Values from experiment

Researchers measured Cu2Te (ε (cubic), approximate, phase stable above 848 K) and found that its unit cell is a = 6.1 Å.

Researchers measured Be(BH4)2 (I41cd, tetragonal, 298 K) and found that its unit cell is a = 13.62 Å, c = 9.1 Å.

When Ag2Ba6CdSn4S16 (cubic) is measured, the unit cell is a = 14.725 Å.

When NaCdAlF6 is measured, the unit cell is a = 12.506 Å, b = 3.641 Å, c = 9.902 Å.

When Y3Ga5O12 (garnet) is measured, the unit cell is a = 12.27 Å.

Researchers measured Ba2Ca5Dy18ZrO36 (P63) and found that its unit cell is a = 17.695 Å, c = 3.366 Å.

Researchers measured KFeF3 (perovskite, cubic or pseudocubic perovskite cell) and found that its unit cell is a = 4.122 Å.

Researchers measured Cd0.98Ni0.02S (P63mc, film, wurtzite, nominal composition) and found that its unit cell is a = 4.112 Å, c = 6.678 Å.

When HgS (F-43m, zinc blende) is measured, the unit cell is a = 5.872 Å.

When CoS (β hP4) is measured, the unit cell is a = 3.38 Å.

Researchers measured ZnBaPr2S5 (tetragonal) and found that its unit cell is a = 7.872 Å, c = 13.633 Å.

When Mn3Zn0.41Ag0.41N (295 K) is measured, the unit cell is a = 3.954 Å.

When Mg2Si (β, cubic, precipitate phase in Al-Mg-Si alloys) is measured, the unit cell is a = 6.39 Å.

When BAs (F-43m, zincblende) is measured, the unit cell is a = 4.772 Å.

When Mg (P63/mmc, hcp, along a) is measured, the unit cell is a = 3.209 Å.

Researchers measured Al5C3N (8H) and found that its unit cell is a = 3.281 Å, c = 21.67 Å.

Researchers measured SnTe (1e+21 carriers per cm³, orthorhombic low-temperature modification, p-type, 16 K) and found that its unit cell is b = 6.288 Å, c = 6.309 Å.

When BaUF6 (D0_6) is measured, the unit cell is a = 4.28 Å, c = 7.48 Å.

Researchers measured KAlF4 (P4/mmm, KAlF4 type) and found that its unit cell is c = 6.139 Å.

When Ce0.33Fe1.5Co2.5Sb12 (polycrystal) is measured, the unit cell is a = 9.074 Å.

When NbB2 (P6/mmm, hexagonal) is measured, the unit cell is a = 3.111 Å.

Researchers measured Cr0.905Mo0.095 (polycrystal, 16.2 wt% Mo, 293 K) and found that its unit cell is a = 2.918 Å.

When Mn0.2Ga0.8S1.4 (P63mc, wurtzite, solid solution quenched from 1000 °C) is measured, the unit cell is a = 3.724 Å, c = 6.095 Å.

Researchers measured LiZnP (filled zincblende) and found that its unit cell is a = 5.76 Å.

Researchers measured BaTiSi3O9 (benitoite) and found that its unit cell is a = 6.61 Å, c = 9.73 Å.

Researchers measured PaO2 (Fm-3m, fluorite) and found that its unit cell is a = 5.509 Å.

When SmBi (Fm-3m, NaCl type) is measured, the unit cell is a = 6.358 Å.

When Fe53Re47 (P42/mnm, sigma) is measured, the unit cell is a = 9.103 Å, c = 4.744 Å.

When BaCO3 (cubic, 1348 K) is measured, the unit cell is a = 6.954 Å.

When C23FeBr3 (stage 2 graphite intercalation compound, c-axis identity period (layer repeat)) is measured, the unit cell is c = 12.9 Å.

When K2Pd3PtS6 (hexagonal) is measured, the unit cell is a = 6.97 Å, c = 20.17 Å.

When TmH2 (Fm-3m, β (fluorite), 300 K) is measured, the unit cell is a = 5.093 Å.